Measured properties

As measured, SrTiO3 (isometric) is found to have a density of 5.13 g/cm³.
As measured, LiI (Eu-activated, 6Li isotope) is found to have a density of 4.08 g/cm³.
Sn (gray, cubic) was studied experimentally, and its density equals 5.75 g/cm³.
As measured, Cu (unreinforced metal) is found to have a density of 8.94 g/cm³.
FeCl2 (R-3m, CdCl2 type, calculated from X-ray cell) was studied experimentally, and its density equals 3.22 g/cm³.
Pt0.826Rh0.174 was studied experimentally, and its density equals 19.93 g/cm³.
ZnSiP2 (I-42d, chalcopyrite, 298 K) was studied experimentally, and its density equals 3.393 g/cm³.
Fe3S4 (Fd-3m, greigite, calculated from the unit cell) was studied experimentally, and its density equals 4.079 g/cm³.
MgB4O5(OH)4(H2O)7 (P-1, hungchaoite) was studied experimentally, and its density equals 1.706 g/cm³.
As measured, NH4Au(CN)4(H2O) (298 K) is found to have a density of 2.15 g/cm³.
Mn2GeO4 (Imma, β, modified spinel, X-ray density, quenched from high pressure) was studied experimentally, and its density equals 5.13 g/cm³.
As measured, Ti0.542W0.458C is found to have a density of 9.96 g/cm³.
Sr3Al12Ce10Si18O18N36 (cubic, calculated from lattice parameter) was studied experimentally, and its density equals 4.554 g/cm³.
Na2ZrSi2O7 (P-1, parakeldyshite, synthetic, calculated from X-ray cell) was studied experimentally, and its density equals 3.4 g/cm³.
As (yellow, cubic (As4), 291 K) was studied experimentally, and its density equals 2.026 g/cm³.
As measured, Re (291 K) is found to have a density of 21.05 g/cm³.
As measured, UO2(OH)2 (β) is found to have a density of 5.73 g/cm³.
As measured, Li4PbO4 (Cmcm, orthorhombic) is found to have a density of 4.98 g/cm³.
Mg2SiO4 (Imma, powder, β (orthorhombic, Ibmm), calculated from X-ray unit cell) was studied experimentally, and its density equals 3.47 g/cm³.
As measured, (NH4)2Mn(BeF4)2(H2O)6 (303 K) is found to have a density of 1.758 g/cm³.
Ag (initial density of shock-test sample) was studied experimentally, and its density equals 10.49 g/cm³.
B4C (icosahedral) was studied experimentally, and its density equals 2.51 g/cm³.
As measured, Cu2In4Te7 (F-43m, sphalerite) is found to have a density of 6.02 g/cm³.
As measured, UO2 (100% theoretical density) is found to have a density of 10.97 g/cm³.